Values from experiment

- LiTaO3 (at 632.8 nm, r22, unclamped, 298 K): Pockels coefficient (experimental) 0.1 pm/V
- LiNbO3 (point group 3m, r33, 298 K): Pockels coefficient (experimental) 30.8 pm/V
- NH4H2PO4 (tetragonal (-42m), r63, low frequency): Pockels coefficient (experimental) -8.5 pm/V
- CuI (at 550 nm, r41): Pockels coefficient (experimental) -5 pm/V
- ZnS (hexagonal 6mm, r33): Pockels coefficient (experimental) 1.8 pm/V
- KNbO3 (at 632.8 nm, r333, clamped): Pockels coefficient (experimental) 34.4 pm/V
- Ba2NaNb5O15 (r13): Pockels coefficient (experimental) 15 pm/V
- NH4H2PO4 (r41, unclamped (low frequency), 298 K): Pockels coefficient (experimental) 24 pm/V